Experimental results

composition, source, electron mobility [m²/(V s)]
InSb (298 K), experimental, 7.72
InSb (298 K), experimental, 7.7
"InAs (1e+14 carriers per cm³, Hall, 300 K)", experimental, 3.2
"Si (n-type, 300 K)", experimental, 0.14